Values from experiment

Researchers measured Au (4f7/2, bulk atoms, for Au) and found that its core-level binding energy is 84 eV.
When Os (3p3/2, for Os) is measured, the core-level binding energy is 2457 eV.
When Eu2O3 (3d3/2, for Eu) is measured, the core-level binding energy is 1161 eV.
When NdBa0.5Sr0.5Co1.9Cu0.1O5.37 (P4/mmm, tetragonal double perovskite, O 1s, lattice oxygen, for O) is measured, the core-level binding energy is 528.3 eV.
Researchers measured Rb (4p1/2, for Rb) and found that its core-level binding energy is 16.3 eV.
Researchers measured Fe2(SO4)3 (1s, for O) and found that its core-level binding energy is 531.8 eV.
Researchers measured MnS (Fm-3m, α, 2p3/2, for Mn) and found that its core-level binding energy is 640.5 eV.
When B2O3 (film, B 1s, relative to Fermi level, for B) is measured, the core-level binding energy is 193 eV.
When Nb (3d5/2, for Nb) is measured, the core-level binding energy is 202.3 eV.
Researchers measured SiO2 (Si 2p, for Si) and found that its core-level binding energy is 103.5 eV.
Researchers measured NiBr2 (2p3/2 main peak, for Ni) and found that its core-level binding energy is 854.3 eV.
When UO3 (γ, 4f7/2, for U) is measured, the core-level binding energy is 381.9 eV.
When Cu0.1Pd0.9 (3p, 1/2 and 3/2 unresolved, for Cu) is measured, the core-level binding energy is 74.5 eV.
When PtBi (hexagonal, 4f7/2, oxidized at 0.8 V vs SCE, 90 deg takeoff, for Bi) is measured, the core-level binding energy is 157.5 eV.
Researchers measured Ca2GaTaO6 (powder, 3d, higher of two peaks, 0.03 Sm3+ doped, C 1s at 284.6 eV, for Ga) and found that its core-level binding energy is 20.54 eV.
Researchers measured SiO2 (amorphous, film, 2p, slightly oxygen-deficient APCVD film, referenced to C 1s at 284.8 eV, for Si) and found that its core-level binding energy is 104 eV.
When Zr2Ni (2p3/2, relative to Fermi level, for Ni) is measured, the core-level binding energy is 853.6 eV.
When K2PdCl4 (3d5/2, for Pd) is measured, the core-level binding energy is 337.9 eV.
Researchers measured Ta2O5 (amorphous, film, 4f7/2, e-beam evaporated, C 1s at 285.0 eV, for Ta) and found that its core-level binding energy is 26.2 eV.
Researchers measured RuS2 (S 2p3/2, lattice sulfur component from peak deconvolution, sulfided Ru surface, for S) and found that its core-level binding energy is 162.75 eV.
When Y0.70Ca0.30MnO3 (2p3/2, C 1s at 284.8 eV, for Mn) is measured, the core-level binding energy is 642.1 eV.
When TiO2 (2p3/2, for Ti) is measured, the core-level binding energy is 458 eV.
Researchers measured TiB2 (film, Ti 2p, formed in surface of annealed B-implanted Ni-Ti alloy, for Ti) and found that its core-level binding energy is 454.4 eV.
When V (2p3/2, for V) is measured, the core-level binding energy is 512 eV.
Researchers measured C (Fd-3m, polycrystal, diamond, 1s, as-grown hydrogenated CVD surface, p-type surface layer, Au calibration, for C) and found that its core-level binding energy is 285.5 eV.
When Cu2O (1s, for O) is measured, the core-level binding energy is 530 eV.
Researchers measured Ir (4f5/2, for Ir) and found that its core-level binding energy is 64 eV.
When BN (B 1s, C 1s = 284.6 eV, in Ti+BN heated at 1400 °C, for B) is measured, the core-level binding energy is 190.38 eV.
When Nd0.6Sr0.4CoO3 (2p1/2, Co3+ component, for Co) is measured, the core-level binding energy is 795 eV.
When V2GeC (2p, for V) is measured, the core-level binding energy is 512.5 eV.
When Cr2O3 (2p3/2, for Cr) is measured, the core-level binding energy is 576.6 eV.
When GaP (3d, relative to valence-band maximum, for Ga) is measured, the core-level binding energy is 18.76 eV.